BaGe4O9 (hexagonal) | measured | unit cell a = 11.61 Å, c = 4.74 Å
NaCeF4 (P-6, hexagonal) | measured | unit cell a = 6.15 Å, c = 3.78 Å